Measured properties

- Ti (Im-3m, bcc, commercially pure): melting point (experimental) 1668 °C
- InI2: melting point (experimental) 226 °C
- Cr (true temperature): melting point (experimental) 1920 °C
- K2Si4O9 (high-temperature form, after inversion at 592 C): melting point (experimental) 765 °C